Reported measurements

Experiment gives AgNbO3 an optical gap of 2.8 eV. Experiments find that ZnO (film, 1.3e+20 carriers per cm³, In-doped 2 wt%, annealed in H2 at 400 C) has an optical gap of 3.3 eV. Experiment gives ZnO (P63mc, film, wurtzite, Al-doped, sputtered from 3 wt% Al2O3 target at 375 C, optical transmittance) an optical gap of 3.4 eV. Experiment gives YbFe0.9Co0.1O3 (orthorhombic) an optical gap of 1.7 eV. Experiments find that BiCuSeO (powder, approximate, optical absorption spectroscopy, 298 K) has an optical gap of 0.8 eV. Experiment gives TiO2 (I41/amd, powder, anatase, Fe-doped, Fe/Ti molar ratio 0.01, UV-vis diffuse reflectance) an optical gap of 3.1 eV. Experiments find that DyMn2O5 (polycrystal, onset of optical conductivity, infrared reflectivity, 298 K) has an optical gap of 1.8 eV. Experiments find that ZnFe2O4 (absorption edge at 653 nm) has an optical gap of 1.9 eV. Experiment gives ZnCr2Se4 (Fd-3m, spinel, absorption edge) an optical gap of 1.3 eV. Experiments find that Si (amorphous, film, hydrogenated a-Si:H, deposited at 75 C) has an optical gap of 1.9 eV. Experiments find that TiO2 (I41/amd, film, anatase, indirect, undoped, oxygen-deficient PEALD film, Tauc plot) has an optical gap of 3.2 eV. Experiment gives CdTe (film, cubic, as-deposited, 20 ppm I in bath, optical absorption, 298 K) an optical gap of 1.5 eV. Experiments find that Fe2O3 (film, α, indirect, undoped nanorod array film, UV-visible absorption) has an optical gap of 2.1 eV. Experiment gives (BN)0.983(C2)0.017 (film, hexagonal, excitonic absorption edge, optical absorption Tauc plot) an optical gap of 5.7 eV. Experiments find that ZnO (P63mc, film, wurtzite, sol-gel, solution 1, preheated 300 C, annealed 500 C, optical transmittance) has an optical gap of 3.3 eV. Experiments find that MoO3 (film, hexagonal h-MoO3, indirect, grown on wood at pH 2.0, UV-vis Tauc plot) has an optical gap of 2.8 eV. Experiments find that B0.89H0.11 (amorphous, film, a-B:H, 11 at% H) has an optical gap of 1.1 eV. Experiment gives ZnO (film, undoped/Ga-doped window layer in solar cell, quantum efficiency spectrum) an optical gap of 3.2 eV. Experiment gives P (black phosphorus, 4-layer flake, PL peak, photoluminescence) an optical gap of 0.8 eV. Experiments find that TiO2 (amorphous, film, indirect Tauc fit, spin-coated, as deposited, porous, Tauc plot) has an optical gap of 3.7 eV. Experiments find that CH (amorphous, film, diamondlike carbon, a-C:H, H/C 1.0, dual ion beam CH4) has an optical gap of 0.3 eV. Experiment gives In2O3 (film, direct allowed, 74.3 nm thick, O2 pressure 19E-5 mbar, annealed at 360 C, Tauc plot) an optical gap of 3.7 eV. Experiment gives CuSbS2 (surface oxidised to antimony oxide, optical measurements) an optical gap of 1.5 eV. Experiments find that CuIn0.2Ga0.8Se2 (film, polycrystalline device absorber layer) has an optical gap of 1.5 eV.